Values from experiment

compound, source, extinction coefficient
"K (at 605 nm, bulk, measured behind glass)", lab-measured, 1.8
Sn (at 589 nm), lab-measured, 4.5
"NiSi2 (film, at 344.4 nm, polycrystalline film)", lab-measured, 1.9
"Au (film, at 250 nm)", lab-measured, 1.9
"Zn (at 668 nm, 298 K)", lab-measured, 5.1
"Na3AlF6 (film, at 248 nm)", lab-measured, 0.007
InSb (at 371.2 nm), lab-measured, 2.3
GaAs (at 206 nm), lab-measured, 2.5
"C (amorphous, film, at 632 nm, diamond-like carbon, laser-ablated from graphite, 248 nm, 1.4e8 W/cm2, 32% sp2)", lab-measured, 0.14
"Cr (at 1100 nm, polished bulk metal)", lab-measured, 4.5
"Sn (at 588 nm, bulk metal)", lab-measured, 4.5
"SiO2 (amorphous, at 9166 nm, vitreous silica, at 1091 cm-1, peak of k in Si-O-Si stretch band)", lab-measured, 2.6
V (at 589 nm), lab-measured, 3.1
"Ni (film, at 633 nm, sputtered 300 nm film)", lab-measured, 3.7
"Se (at 488 nm, in the basal plane)", lab-measured, 0.55
Ir (at 1550 nm), lab-measured, 8.6